Laboratory data

Experiments find that LaRu2 (500 K) has a linear thermal expansion coefficient of 10.4 10⁻⁶/K.
Experiments find that BaFeSn(PO4)3 (polycrystal, NZP type, bulk sample, 298 to 1073 K) has a linear thermal expansion coefficient of 10.84 10⁻⁶/K.
Experiments find that K2SO4 (H1_6 type, along b) has a linear thermal expansion coefficient of 32 10⁻⁶/K.
Experiments find that CrB (Cmcm, CrB type) has a linear thermal expansion coefficient of 12.3 10⁻⁶/K.
Experiment gives ZrSiO4 (I41/amd, ceramic, zircon, mean up to 500 C) a linear thermal expansion coefficient of 3.8 10⁻⁶/K.
Experiment gives CaCO3 (R-3c, calcite, in the basal plane, 273 K) a linear thermal expansion coefficient of -5.7 10⁻⁶/K.
Experiment gives BN (ceramic, hot-pressed, parallel to pressing direction, 1273 K) a linear thermal expansion coefficient of 2 10⁻⁶/K.
Experiments find that Pd (mean from room temperature to an upper limit between 100 and 390 C) has a linear thermal expansion coefficient of 12 10⁻⁶/K.
Experiment gives ThO2 (mean over a temperature range) a linear thermal expansion coefficient of 9.2 10⁻⁶/K.
Experiments find that Si3N4 (ceramic, hot-pressed, typical value) has a linear thermal expansion coefficient of 3.2 10⁻⁶/K.
Experiment gives Mg (800 K) a linear thermal expansion coefficient of 35.2 10⁻⁶/K.
Experiments find that MgO (film substrate) has a linear thermal expansion coefficient of 11 10⁻⁶/K.
Experiments find that LiYF4 has a linear thermal expansion coefficient of 10 10⁻⁶/K.
Experiments find that HfO2 (monoclinic, 298 to 773 K) has a linear thermal expansion coefficient of 5.47 10⁻⁶/K.
Experiment gives W (253 to 373 K) a linear thermal expansion coefficient of 4.5 10⁻⁶/K.
Experiments find that KY(WO4)2 (C2/c, along g (optical indicatrix axis)) has a linear thermal expansion coefficient of 16 10⁻⁶/K.
Experiments find that Ni (84 K) has a linear thermal expansion coefficient of 5.1 10⁻⁶/K.
Experiment gives Cu (Fm-3m, fcc, 100 K) a linear thermal expansion coefficient of 10.5 10⁻⁶/K.
Experiment gives Fe (173 to 223 K) a linear thermal expansion coefficient of 9.85 10⁻⁶/K.
Experiments find that I has a linear thermal expansion coefficient of 73 10⁻⁶/K.
Experiments find that Al (293 to 473 K) has a linear thermal expansion coefficient of 24.44 10⁻⁶/K.
Experiments find that LiZr2P3O12 (overall, not along one axis) has a linear thermal expansion coefficient of 2.11 10⁻⁶/K.
Experiment gives Hf2SnC a linear thermal expansion coefficient of 8.1 10⁻⁶/K.
Experiment gives SiO2 (P42/mnm, stishovite, along c, 298 to 673 K) a linear thermal expansion coefficient of 4.1 10⁻⁶/K.